formula & method & formation enthalpy [kJ/mol] \\
\hline
Al2Si2O5(OH)4 (dickite) & experiment & -4097 \\
Cs2O (298 K) & experiment & -345.8 \\
GeBi4Te7 (298 K) & experiment & -231.7 \\
SrO2(H2O)8 (298 K) & experiment & -3023 \\
SnS2 (298 K) & experiment & -154 \\
PbTe (Fm-3m, NaCl type (B1), 298 K) & experiment & -70.2 \\
Mo2C (orthorhombic, 298 K) & experiment & -52.3 \\
NiCl2 (trigonal, 298 K) & experiment & -305 \\
Cs2UO4 (298.15 K) & experiment & -1928 \\
Bi2Te3 & experiment & -78.2 \\
LiNO2 & experiment & -404.2 \\
TeO3 & experiment & -352 \\
Co2Si (298 K) & experiment & -117.2 \\
ZnCl2 (298 K) & experiment & -416.6 \\
Al2O3 (corundum, 298 K) & experiment & -1674.8 \\
IrSi & experiment & -133.89 \\
NaCl (298 K) & experiment & -412 \\
InTe (tetragonal, 298 K) & experiment & -72 \\
CaAl4O7 (298 K) & experiment & -4023.8 \\
Sb4O6 (cubic, 298 K) & experiment & -1409.2 \\
C8K (from graphite and excess metal) & experiment & -32.5 \\
Pb2SO5 (C2/m, lanarkite, 298 K) & experiment & -1182 \\
NaNO3 (R-3c, 298 K) & experiment & -468 \\
Nb5Si3 & experiment & -452.2 \\
VO2 (298 K) & experiment & -718 \\
Al2O3 (R-3c, corundum, internally consistent dataset, optimised value, 298 K) & experiment & -1675.7 \\
HgS (cinnabar, 298.15 K) & experiment & -54.3 \\
PCl5 (from solid P and Cl2 gas) & experiment & -443 \\
SrBr2 (α, 298 K) & experiment & -718 \\
CsCl (298 K) & experiment & -442.7 \\
Ca3Fe2Si3O12 (Ia-3d, andradite, optimized from reaction equilibria, 298 K) & experiment & -5770 \\
MnO (manganosite, 298 K) & experiment & -385.22 \\